Laboratory data

Ca2P2O7 (at 589 nm, monoclinic, middle principal value) by measurement -> refractive index 1.599
MgO (at 1000 nm, Kodak Irtran 5) by measurement -> refractive index 1.723
LiNbO3 (at 633 nm, in the basal plane) by measurement -> refractive index 2.288
La(OH)3 (at 589 nm, in the basal plane) by measurement -> refractive index 1.74
ZrSiO4 (I41/amd, at 589 nm, zircon, greatest principal value) by measurement -> refractive index 1.99
SiO2 (at 589 nm, cristobalite, average over directions) by measurement -> refractive index 1.49
KH2PO4 (at 589 nm, in the basal plane) by measurement -> refractive index 1.507
Ca1.07Zn0.70Mg0.13Fe0.07Mn0.01(CO3)2 (at 589 nm, minrecordite, along c) by measurement -> refractive index 1.542
ZnCO3 (at 589 nm, smithsonite, in the basal plane) by measurement -> refractive index 1.848
Al2O3 (R-3c, at 124069 nm, sapphire, along c) by measurement -> refractive index 3.4569
CoSO4(H2O)7 (at 589 nm, greatest principal value) by measurement -> refractive index 1.489
AgGaS2 (at 633 nm, in the basal plane) by measurement -> refractive index 2.553
MgFe(SO4)2(OH)(H2O)7 (P21/c, at 589 nm, botryogen, middle principal value) by measurement -> refractive index 1.53
TiO2 (P42/mnm, at 589 nm, rutile, in the basal plane, 293 K) by measurement -> refractive index 2.615
KH2PO4 (at 1000 nm, tetragonal, in the basal plane, 298 K) by measurement -> refractive index 1.4957
BeAl2O4 (at 589 nm, chrysoberyl, yellow gem, least principal value) by measurement -> refractive index 1.744